Values from experiment

- NbB2 (ε, hexagonal, theoretical density): density (lab-measured) 7 g/cm³
- Fe3Al4(PO4)4(OH)6(H2O)2 (gormanite, calculated from X-ray cell): density (lab-measured) 3.12 g/cm³